## TiN
Experimental results
Vickers hardness: 2450 kgf/mm²

## AgTe (empressite, 25 g load)
Experimental results
Vickers hardness: 139 kgf/mm²